{"formula": "GaAs (cubic, 298 K)", "source": "measured", "density [g/cm³]": 5.3}
{"formula": "Sc (P63/mmc, hcp, 293 K)", "source": "measured", "density [g/cm³]": 3}
{"formula": "MgCr2O4", "source": "measured", "density [g/cm³]": 4.4}
{"formula": "Cu3BiS3 (synthetic, fused; specific gravity)", "source": "measured", "density [g/cm³]": 5.9}
{"formula": "Th2N2Se (P-3m1, Ce2O2S type, X-ray density)", "source": "measured", "density [g/cm³]": 9.4}
{"formula": "Al2O3 (fiber, 298 K)", "source": "measured", "density [g/cm³]": 4}
{"formula": "Na2Mg(SO4)2(H2O)4 (astrakhanite)", "source": "measured", "density [g/cm³]": 2.2}
{"formula": "HgS (cinnabar (α), 293 K)", "source": "measured", "density [g/cm³]": 8.1}